Experimental results

FeI2 (P-3m1, CdI2 type, along c) was studied experimentally, and its Curie-Weiss temperature equals -21.5 K. As measured, NdCu4Al8 (I4/mmm, ThMn12 type) is found to have a Curie-Weiss temperature of -18 K. Cr3S4 (C2/m) was studied experimentally, and its Curie-Weiss temperature equals -547 K. As measured, Sr4Ru3O10 (Pauli susceptibility subtracted, field 0.1 T, along c) is found to have a Curie-Weiss temperature of 122 K.